Laboratory data

Task: give the experimental result for KCl (Fm-3m, NaCl type, to CsCl type, under shock compression, along [111]).
Answer: transition pressure 2.1 GPa